Laboratory data

Sc3Si5 (P6/mmm, AlB2 type, 298 K) | experimental | formation enthalpy -569 kJ/mol
TiO (298 K) | experimental | formation enthalpy -518.8 kJ/mol